Measured properties

| composition | unit cell, measured |
|---|---|
| Co(NH3)6I3 (J2_1 or related) | a = 10.89 Å |